Values from experiment

SiC (growth on (0001) face, for Ga, 2073 K) | measured | solid solubility 1.2e+19 per cm³
Si (for Cr, 1623 K) | measured | solid solubility 1e+16 per cm³
SiC (maximum, doped during sublimation growth, for Li) | measured | solid solubility 1.2e+18 per cm³
Si (maximum, for B, 1693 K) | measured | solid solubility 6e+20 per cm³
Ge (moderately dislocated (~10^3 cm-2), grown under hydrogen in SiO2 crucible, for Cu, 673 K) | measured | solid solubility 8.2e+11 per cm³
GaP (F-43m, zinc blende, maximum, for Zn, 1473 K) | measured | solid solubility 4e+20 per cm³
Si (extrinsic n-type, doped 1e20 cm-3 P, for Fe, 973 K) | measured | solid solubility 5e+14 per cm³
Si (maximum, at the melting point, for C) | measured | solid solubility 3.5e+17 per cm³
Ge (maximum, for Sb) | measured | solid solubility 1.3e+19 per cm³
SiC (diffusion experiment, for Be, 2073 K) | measured | solid solubility 7e+17 per cm³
Si (intrinsic Si, equilibrium with liquid phase, for Au, 1073 K) | measured | solid solubility 5.8e+14 per cm³
InP (film, MOVPE-grown, total Fe concentration, for Fe, 923 K) | measured | solid solubility 1e+17 per cm³
SiO2 (amorphous, molecules, at 1 atm gas pressure, for H2O, 1273 K) | measured | solid solubility 3e+19 per cm³
Si (maximum, for B, 1473 K) | measured | solid solubility 2.5e+20 per cm³
Ge (maximum, for Fe, 1148 K) | measured | solid solubility 1.3e+15 per cm³
Ge (for Au, 1073 K) | measured | solid solubility 3e+15 per cm³